Q: What isomer shift has been measured for Al (dilute 197Au impurity in the host lattice, against metallic gold, for Au)?
A: 7.6 mm/s.

Q: What isomer shift has been measured for Fe2Nb (P63/mmc, C14, relative to alpha-Fe, for Fe, 4.2 K)?
A: -0.13 mm/s.

Task: give the experimental result for FeS2 (Pa-3, pyrite, relative to iron foil, for Fe).
Answer: isomer shift 0.34 mm/s

Task: give the experimental result for Gd(Fe0.83Al0.17)12 (I4/mmm, ThMn12 type, relative to alpha-Fe; subspectrum II, tentatively 8f site, annealed, for Fe, 298 K).
Answer: isomer shift -0.07 mm/s

Q: What isomer shift has been measured for Co2RuO4 (relative to Ru metal, for Ru, 4.2 K)?
A: -0.57 mm/s.

Q: What isomer shift has been measured for TeO2 (vs 125I/Cu source, for Te, 80 K)?
A: 0.91 mm/s.

Task: give the experimental result for FeNb2S4 (relative to stainless steel, for Fe).
Answer: isomer shift 0.9 mm/s

Q: What isomer shift has been measured for SbBr3 (relative to InSb, for Sb, 4 K)?
A: -5.9 mm/s.

Q: What isomer shift has been measured for Se (dilute Au impurity in host (197Pt-doped), relative to Au metal, for Au, 4.2 K)?
A: 1.8 mm/s.

Task: give the experimental result for TeO2 (against 125I source, for Te, 77 K).
Answer: isomer shift 0.72 mm/s

Q: What isomer shift has been measured for Fe0.65Mn0.265Al0.075C0.01 (polycrystal, fcc austenite, relative to alpha-Fe, mean of hyperfine field distribution, for Fe, 298 K)?
A: -0.19 mm/s.

Q: What isomer shift has been measured for Eu2PdSi3 (against SmF3 source, R1 site, for Eu, 2 K)?
A: -8.7 mm/s.